Experimental results

[measured] FeBO3 (canted spins): magnetic order = antiferromagnetic